HgTl2SiTe4 (tetragonal) was studied experimentally, and its density equals 7.687 g/cm³.
Pu (ε, in the phase's stability range above 476 C) was studied experimentally, and its density equals 16.5 g/cm³.